Values from experiment

Al2O3 (specimen density and purity not shown, 1263.2 K) by measurement -> thermal conductivity 0.0569 W/(cm K)
Al2O3 (R-3c, α (corundum)) by measurement -> thermal conductivity 0.348 W/(cm K)
Be3Al2Si6O18 (P6/mcc, beryl, green natural crystal, in the basal plane, 756.2 K) by measurement -> thermal conductivity 0.0552 W/(cm K)
Li (373 K) by measurement -> thermal conductivity 0.73 W/(cm K)
BN (F-43m, zincblende, 298 K) by measurement -> thermal conductivity 7.6 W/(cm K)
Ta (Im-3m, bcc, 293 K) by measurement -> thermal conductivity 0.54 W/(cm K)
Cu (purity at least 99.9%, 8 K) by measurement -> thermal conductivity 189 W/(cm K)
B4C (298 K) by measurement -> thermal conductivity 0.35 W/(cm K)
S (polycrystal, 273.2 K) by measurement -> thermal conductivity 0.00287 W/(cm K)
(UO2)0.926(CaO)0.074 (ceramic, 97.9% dense, in vacuum, O/U 1.98, 1054.2 K) by measurement -> thermal conductivity 0.0326 W/(cm K)
AlSb (F-43m, polycrystal, zincblende, 500 K) by measurement -> thermal conductivity 0.33 W/(cm K)
W (Im-3m, bcc, 298 K) by measurement -> thermal conductivity 1.78 W/(cm K)
U (Cmcm, α, 309 K) by measurement -> thermal conductivity 0.251 W/(cm K)
BeO (ceramic, density 2.8 g/cm3, not fully dense, 298 K) by measurement -> thermal conductivity 2.1 W/(cm K)
AlN by measurement -> thermal conductivity 3.4 W/(cm K)
GaAs0.05Sb0.95 (lattice part, hot pressed, 300 K) by measurement -> thermal conductivity 0.09 W/(cm K)
AlAs (270 K) by measurement -> thermal conductivity 1.1 W/(cm K)
NaCl (134.6 K) by measurement -> thermal conductivity 0.137 W/(cm K)
Si (n-type, 1.1e15 cm-3 P, peak value, 22 K) by measurement -> thermal conductivity 51 W/(cm K)
C (graphite, pyrolytic graphite, along c, 298.2 K) by measurement -> thermal conductivity 0.0573 W/(cm K)
Se (along c, 373.2 K) by measurement -> thermal conductivity 0.0483 W/(cm K)
SiC (P63mc, 6H, along a, 298 K) by measurement -> thermal conductivity 4.9 W/(cm K)
LiF (at 273 or 293 K) by measurement -> thermal conductivity 0.113 W/(cm K)
BN (ceramic, hexagonal, highest reported for ceramic) by measurement -> thermal conductivity 0.16 W/(cm K)
Ta (at least 99.9% pure, 3000 K) by measurement -> thermal conductivity 0.665 W/(cm K)
Cr (80 K) by measurement -> thermal conductivity 1.82 W/(cm K)
CaCO3 (at 273 or 293 K, along c) by measurement -> thermal conductivity 0.055 W/(cm K)
Sn (tetragonal, 298 K) by measurement -> thermal conductivity 0.668 W/(cm K)
Fe (1000 K) by measurement -> thermal conductivity 0.33 W/(cm K)
GaP (F-43m, zincblende, 300 K) by measurement -> thermal conductivity 0.8 W/(cm K)
Fe3O4 (magnetite, 385.6 K) by measurement -> thermal conductivity 0.0431 W/(cm K)
SiC (hexagonal (α), 873 K) by measurement -> thermal conductivity 0.335 W/(cm K)